PbSb is metallic, so its bandgap is 0 eV. What is the bandgap of InSbSe3? It is approximately 1.1 eV. The bandgap of GaAs0.5Sb0.5 is 0.81 eV. For Pb9Sb8S21, the bandgap is 1.5 eV. U3Ni3Sb4 has a bandgap of approximately 0.27 eV. With a bandgap of 0.7 eV, GaSb is a semiconductor.